As measured, KAu(NO3)4 (P21/c, shortest of two distinct Au-O distances, for Au-O) is found to have a bond length of 2 Å. CoSn (P6/mmm, CoSn type (hP6), for Co-Sn) was studied experimentally, and its bond length equals 2.6 Å.